Measured properties

Si (conductivity effective mass) by measurement -> electron mass 0.26 m_e
GaAs (F-43m, zincblende, Gamma minimum, 1.6 K) by measurement -> electron mass 0.0662 m_e
CdTe by measurement -> electron mass 0.106 m_e
CuBr (cubic) by measurement -> electron mass 0.23 m_e
AgBr (bare band mass, polaron enhancement excluded) by measurement -> electron mass 0.24 m_e
InAs (n-type; reflectivity, Faraday rotation or electrical, 300 K) by measurement -> electron mass 0.025 m_e
AgBr by measurement -> electron mass 0.289 m_e
Hg0.85Cd0.15Te (7e+15 carriers per cm³, band-edge cyclotron mass, n-type, 4.2 K) by measurement -> electron mass 0.004 m_e
GaP (conduction band, megagauss fields, 119 and 337 um wavelengths, transverse) by measurement -> electron mass 0.25 m_e
ZnSe (F-43m, zincblende) by measurement -> electron mass 0.15 m_e
Hg0.8025Cd0.1975Te (6.6e+15 carriers per cm³, n-type, degenerate, at the Fermi level, 4.2 K) by measurement -> electron mass 0.0091 m_e
Ge (L valley, in units of free electron mass, transverse) by measurement -> electron mass 0.0819 m_e
InAs0.3Sb0.7 (n-type; reflectivity, Faraday rotation or electrical, 300 K) by measurement -> electron mass 0.0105 m_e
Si (X valley, transverse) by measurement -> electron mass 0.19 m_e
GaP (near X minimum, camel's back band, literature values scattered, longitudinal) by measurement -> electron mass 7.25 m_e
InSb (n-type; reflectivity, Faraday rotation or electrical, 300 K) by measurement -> electron mass 0.0133 m_e
GaSb (F-43m, zincblende, Gamma valley) by measurement -> electron mass 0.039 m_e
AlSb (F-43m, (100) minimum, transverse) by measurement -> electron mass 0.25 m_e
GaN (P63mc, wurtzite, transport (conductivity) effective mass, 298 K) by measurement -> electron mass 0.2 m_e
PbS (Fm-3m, halite) by measurement -> electron mass 0.16 m_e
SnO2 (film, 2.5e+20 carriers per cm³, F-doped, 0.74% F:Sn, optical mass, 298 K) by measurement -> electron mass 0.28 m_e
ZnO (polaron mass, nearly isotropic) by measurement -> electron mass 0.29 m_e
Hg0.8025Cd0.1975Te (2.3e+15 carriers per cm³, at Fermi level, degenerate n-type, 4.2 K) by measurement -> electron mass 0.00702 m_e
CdTe (density-of-states, 298 K) by measurement -> electron mass 0.096 m_e